Researchers measured CoSi2 (film, co-sputtered alloy film) and found that its resistivity is 25 μΩ cm.
When Zn (P63/mmc, hcp, along c) is measured, the resistivity is 5.58 μΩ cm.
Researchers measured Cu (annealed pure copper) and found that its resistivity is 1.72 μΩ cm.
Researchers measured Nb (Im-3m, bcc, 873 K) and found that its resistivity is 38.96 μΩ cm.
Researchers measured Y (P63/mmc, hcp, 295 K) and found that its resistivity is 58.8 μΩ cm.
Researchers measured Mo (293 K) and found that its resistivity is 5.34 μΩ cm.
Researchers measured Fe0.65Ni0.35 (polycrystal, nominal 36% Ni by weight, annealed) and found that its resistivity is 80 μΩ cm.
When Ta2C (P63/mmc, Fe2N type) is measured, the resistivity is 80 μΩ cm.
Researchers measured Fe0.105Ni0.895 (polycrystal, 293 K) and found that its resistivity is 12.5 μΩ cm.
Researchers measured Ag (273 K) and found that its resistivity is 1.52 μΩ cm.
When Au (ideally pure element, intrinsic part, 200 K) is measured, the resistivity is 1.44 μΩ cm.
Researchers measured Pt0.442Rh0.558 (293 K) and found that its resistivity is 17.5 μΩ cm.